Values from experiment

[measured] Ta2O5 (film, wet anodized film): static permittivity = 25
[measured] Mg3Sm4Al44O75 (ceramic, magnetoplumbite, microwave frequency, nominal composition, minor unknown phase): static permittivity = 16
[measured] CaCO3 (calcite, in the basal plane): static permittivity = 8.7
[measured] TiO2 (ceramic, microwave): static permittivity = 104